composition	Knoop hardness (measured) [GPa]
MgO (cubic)	7.4
HfC (Fm-3m, NaCl structure, maximum over indenter orientations and crystal faces)	25
Al23O27N5 (ceramic, γ-AlON, cubic spinel structure, 200 g load)	18.5
SiC (ceramic, 2.2 wt% Al4C3 additive, hot pressed 2000 C, mixed polytypes)	20.2
C (Fd-3m, diamond)	90
Nb (Im-3m, bcc, minimum over indenter orientations and crystal faces)	0.59
C (Fd-3m, (111) face, diamond, Australian diamond, along [11-2])	99
SiC (ceramic, 100 g load, mixed 4H/6H, powder with 0.98 wt% O, 3.12 g/cm3)	28.66
MgO (100 gm load, approximate average over grain sizes, 298 K)	10.5
KH2PO4 ((001) face)	1.2
SiO2 (quartz, 1 kg load)	8.2
B4C (load 0.1 kgf)	29.4